compound, source, unit cell
ZrS2 (hexagonal), lab-measured, "a = 3.667 Å, c = 5.817 Å"
"Zr (Im-3m, β, bcc, 1113 K)", lab-measured, a = 3.62 Å
NaCaB5O9(H2O)8 (ulexite), lab-measured, "a = 8.73 Å, b = 12.75 Å, c = 6.7 Å"
NaY(SO4)2(H2O) (P3221), lab-measured, "a = 6.822 Å, c = 12.707 Å"
VIr (tetragonally distorted CsCl type), lab-measured, "a = 2.74 Å, c = 3.68 Å"
"Pb10(VO4)6(OH)2 (P63/m, apatite)", lab-measured, "a = 10.165 Å, c = 7.463 Å"
"LaMg0.5Ge0.5O3 (perovskite, pseudocubic subcell, cube root of volume per formula unit)", lab-measured, a = 3.9 Å
"NdMnO3 (polycrystal, orthorhombic perovskite, Pbnm, 300 K)", lab-measured, "a = 5.415 Å, b = 5.847 Å, c = 7.545 Å"